Values from experiment

When KAlSi3O8 (microcline, natural mineral) is measured, the density is 2.5 g/cm³. When BCl3NH3 (173 K) is measured, the density is 1.8 g/cm³. When CsMnBr3 (P63/mmc, CsNiCl3 type) is measured, the density is 4.3 g/cm³. When Mg2Al4Si5O18 (cordierite, hexagonal) is measured, the density is 2.5 g/cm³. Researchers measured LiNbO3 (stoichiometric composition, 298 K) and found that its density is 4.6 g/cm³. When C60 (fcc fullerite) is measured, the density is 1.7 g/cm³. Researchers measured Rb2KMoO3F3 (298 K) and found that its density is 3.8 g/cm³. When AsSb (R-3m, allemontite, calculated from lattice constants) is measured, the density is 6.3 g/cm³. When Cu4PbBiFeS6 (miharaite, calculated from X-ray cell) is measured, the density is 6 g/cm³. Researchers measured ZrO2 (ceramic, tetragonal, yttria-stabilised (Y-TZP)) and found that its density is 6.1 g/cm³. When Mg (873 K) is measured, the density is 1.7 g/cm³. When ZrO2 (P21/c, baddeleyite) is measured, the density is 5.9 g/cm³. Researchers measured TaC and found that its density is 14 g/cm³. Researchers measured Cu3YSe3 (P-3, trigonal) and found that its density is 5.8 g/cm³. When K2S2O3(H2O)0.5 (monoclinic) is measured, the density is 2.2 g/cm³. Researchers measured LiH (288 to 293 K) and found that its density is 0.78 g/cm³. When Bi (printed as specific gravity) is measured, the density is 9.8 g/cm³. Researchers measured Cu3(MoO4)2(OH)2 (P21/c, lindgrenite, measured specific gravity) and found that its density is 4.3 g/cm³. Researchers measured MnO (293 K) and found that its density is 5.5 g/cm³. When Ca3Al2O6 (specific gravity) is measured, the density is 3 g/cm³. When TcTe2 (monoclinic) is measured, the density is 7.9 g/cm³. When Mg3Al2Si3O12 (Ia-3d, pyrope) is measured, the density is 3.5 g/cm³. Researchers measured MgCe6Si2S14 (hexagonal, X-ray density) and found that its density is 4.4 g/cm³. Researchers measured Cs (293 K) and found that its density is 1.9 g/cm³.